Reported measurements

## Cu0.40Li2.60N (hexagonal)
Experimental results
unit cell: a = 3.68 Å, c = 3.77 Å

## GdPO4(H2O)0.5 (P6222, hexagonal)
Experimental results
unit cell: a = 6.89 Å, c = 6.32 Å

## NH4HgCl2(SCN)
Experimental results
unit cell: c = 9.19 Å

## Na52Au81Si29 (bcc, related to Mg32(Zn,Al)49 type, composition from structural analysis; chemical analysis gave Na1.5Au2Si)
Experimental results
unit cell: a = 14.438 Å